Laboratory data

Q: What thermal conductivity has been measured for Ge?
A: 53.4 W/(m K).

Task: give the experimental result for Cr (bcc, 300 K).
Answer: thermal conductivity 90.3 W/(m K)

Task: give the experimental result for Ag (293 K).
Answer: thermal conductivity 426 W/(m K)

Q: What thermal conductivity has been measured for Cu (commercial purity, 293 K)?
A: 398 W/(m K).